{"formula": "ZnFe2(AsO4)2(OH)2(H2O)4 (P21/c, at 589 nm, ojuelaite, least principal value)", "source": "experimental", "refractive index": 1.696}
{"formula": "MgAl2O4 (spinel, average index)", "source": "experimental", "refractive index": 1.72}
{"formula": "Mg2Al4O6SiO4 (at 589 nm, sapphirine, greatest principal value)", "source": "experimental", "refractive index": 1.715}
{"formula": "Y2O3 (film, at 611 nm, Eu-doped, pulsed laser deposited)", "source": "experimental", "refractive index": 1.93}
{"formula": "Al2TiO5 (at 589 nm, orthorhombic, least principal value)", "source": "experimental", "refractive index": 1.98}
{"formula": "SiO2 (film, typical value across the near-infrared)", "source": "experimental", "refractive index": 1.44}
{"formula": "CaSO4 (at 589 nm, anhydrite, middle principal value, 298 K)", "source": "experimental", "refractive index": 1.576}
{"formula": "Ca2Mn(PO4)2(H2O)2 (P-1, at 589 nm, fairfieldite, least principal value)", "source": "experimental", "refractive index": 1.636}
{"formula": "SrO (at 589.3 nm, 293 K)", "source": "experimental", "refractive index": 1.87}
{"formula": "CaY2(CO3)4(H2O)6 (at 589 nm, kimuraite, natural mineral, about a fifth of Y replaced by lanthanides, least principal value)", "source": "experimental", "refractive index": 1.584}
{"formula": "Nb2O5 (film, at 633 nm, sputtered in oxygen)", "source": "experimental", "refractive index": 2.297}
{"formula": "HIO3 (at 400 nm, α, least principal value, 293 K)", "source": "experimental", "refractive index": 1.9086}
{"formula": "CdS (average index, visible)", "source": "experimental", "refractive index": 2.5}
{"formula": "SiO2 (at 589 nm, low tridymite, mean refractive index over directions)", "source": "experimental", "refractive index": 1.471}
{"formula": "Na2CO3", "source": "experimental", "refractive index": 1.53}
{"formula": "BaAl2Si2O8 (at 589 nm, paracelsian)", "source": "experimental", "refractive index": 1.5824}